Values from experiment

GaAs (donor, on As site, for Se) | experimental | defect level below the conduction band 0.006 eV
GaP (donor, P site, for O) | experimental | defect level below the conduction band 0.9 eV
GaAs (donor, for Sn) | experimental | defect level below the conduction band 0.0058 eV
Si (acceptor, for Au) | experimental | defect level below the conduction band 0.5 eV
Si (donor, for Ta) | experimental | defect level below the conduction band 0.43 eV
SiC (6H, V3+ charge state level, for V) | experimental | defect level below the conduction band 0.6 eV
Si (acceptor, VO(-/0), alpha-irradiated n-type, for vacancy-oxygen pair) | experimental | defect level below the conduction band 0.16 eV
SiC (6H, donor, for N) | experimental | defect level below the conduction band 0.14 eV
SiC (P63mc, film, 4H, electron trap, deeper of two Ti levels, for Ti) | experimental | defect level below the conduction band 0.17 eV
FeSi2 (β, donor, Fe site, heavily doped Fe0.995Co0.005Si2, for Co) | experimental | defect level below the conduction band 0.059 eV
SiC (3C, donor, for N) | experimental | defect level below the conduction band 0.054 eV
Lu2O3 (3+ ground state, optical photoionization threshold, for Ce) | experimental | defect level below the conduction band 2.5 eV